Table 4. Energy gap of some solids
Material	Eg (eV)
Ti4AlN3	0
Ca12Al14O33	7.0
CdAlInS4	3.2
Ca5Al2Sb6	0.5